Values from experiment

## Cs (Im-3m, bcc)
Measured results
shear modulus: 0.66 GPa